{"formula": "K2Al2Si2O8 (298 K)", "source": "experimental", "standard entropy [cal/(mol K)]": 63.6}
{"formula": "K2Si4O9 (A, 298 K)", "source": "experimental", "standard entropy [cal/(mol K)]": 63.5}
{"formula": "AgReO4 (298 K)", "source": "experimental", "standard entropy [cal/(mol K)]": 36.6}
{"formula": "Mg3Bi2 (298 K)", "source": "experimental", "standard entropy [cal/(mol K)]": 45.85}
{"formula": "Al2SiO5 (kyanite)", "source": "experimental", "standard entropy [cal/(mol K)]": 20.7}
{"formula": "ZnSO4(H2O)6 (298 K)", "source": "experimental", "standard entropy [cal/(mol K)]": 86.8}
{"formula": "GdCl3 (298.15 K)", "source": "experimental", "standard entropy [cal/(mol K)]": 36.19}
{"formula": "Se (298 K)", "source": "experimental", "standard entropy [cal/(mol K)]": 10}
{"formula": "Ta2C (298 K)", "source": "experimental", "standard entropy [cal/(mol K)]": 20.7}
{"formula": "PuO2 (242Pu isotope, 298.15 K)", "source": "experimental", "standard entropy [cal/(mol K)]": 15.8}
{"formula": "Ca3Si2O7 (rankinite, 298 K)", "source": "experimental", "standard entropy [cal/(mol K)]": 50.38}
{"formula": "Cs2SO4 (β, 298 K)", "source": "experimental", "standard entropy [cal/(mol K)]": 51.1}